Laboratory data

As measured, Mn3Al2Si3O12 (spessartite, garnet, adiabatic, 95 mol% spessartite, 298 K) is found to have a bulk modulus of 178.8 GPa.
TmSe0.32Te0.68 (adiabatic, from elastic constants, initial value) was studied experimentally, and its bulk modulus equals 35 GPa.
Mg2Al14O23 (Fd-3m, spinel, 298 K) was studied experimentally, and its bulk modulus equals 202.6 GPa.
As measured, NaCl is found to have a bulk modulus of 25.3 GPa.
SiO2 (quartz, isotropic average computed from measured single-crystal stiffnesses, natural quartz, 298 K) was studied experimentally, and its bulk modulus equals 37.7 GPa.
NiS2 (vaesite, linear P-V fit to 4 GPa) was studied experimentally, and its bulk modulus equals 109 GPa.
Tb (isothermal, 298 K) was studied experimentally, and its bulk modulus equals 39.9 GPa.
As measured, MgB2 is found to have a bulk modulus of 147.2 GPa.